Laboratory data

When FePt3 (atomically ordered) is measured, the magnetic order is antiferromagnetic.
When KNiAsO4 is measured, the magnetic order is antiferromagnetic.
Researchers measured Gd2O3 (cubic (C)) and found that its magnetic order is antiferromagnetic.
When Mn2Au5 (ordered) is measured, the magnetic order is antiferromagnetic.
When K2FeBr5(H2O) (Pnma, erythrosiderite type, orthorhombic Pnma) is measured, the magnetic order is antiferromagnetic.
When Cr (Im-3m, bcc, complex magnetic order) is measured, the magnetic order is antiferromagnetic.
Researchers measured SmCrO3 (orthorhombic) and found that its magnetic order is antiferromagnetic.
When NiCl2(H2O)6 (C2/m) is measured, the magnetic order is antiferromagnetic.
When GdCo2Ge2 is measured, the magnetic order is antiferromagnetic.
Researchers measured GdMn2Ge2 (collinear, below 96.5 K) and found that its magnetic order is ferrimagnetic.
When Ho (P63/mmc, hcp, conical, below about 20 K; helical antiferromagnetic above) is measured, the magnetic order is ferromagnetic.
Researchers measured PrNi2Si2 (modulated structure) and found that its magnetic order is antiferromagnetic.